Measured properties

| composition | bulk modulus [GPa], experimental |
|---|---|
| Mg2SiO4 (powder, forsterite) | 135.7 |
| Li (isothermal, 298 K) | 11.98 |
| Fe0.947O (wüstite, isothermal) | 154 |
| Xe (solid, 0 K) | 3.65 |
| Mg3Al2Si3O12 (Ia-3d, pyrope, garnet, adiabatic, 298 K) | 172.8 |
| Ni (298 K) | 177 |
| SmS (black semiconducting, 296 K) | 47.5 |
| AgI (P63mc, B4, 295 K) | 24 |